Measured properties

Measurements on CdS (hexagonal) yield an electron affinity of 4.79 eV.